Fe (Fm-3m, polycrystal, γ, for Fe, 1444 to 1634 K) by measurement -> activation energy of diffusion 68 kcal/mol
Fe0.9236Si0.0764 (for Fe, 1173 to 1373 K) by measurement -> activation energy of diffusion 54 kcal/mol
Fe (Im-3m, polycrystal, α, for W, 973 to 1058 K) by measurement -> activation energy of diffusion 70 kcal/mol
Nb (for C) by measurement -> activation energy of diffusion 33 kcal/mol
Na (polycrystal, for Tl) by measurement -> activation energy of diffusion 10 kcal/mol
Mo (chemical diffusion, 0-10 at.% Zr, for Zr, 1923 to 2108 K) by measurement -> activation energy of diffusion 107 kcal/mol
Zn (for In, in the basal plane, 544 to 686 K) by measurement -> activation energy of diffusion 20 kcal/mol
Co (polycrystal, paramagnetic region, for Co, 1465 to 1570 K) by measurement -> activation energy of diffusion 62 kcal/mol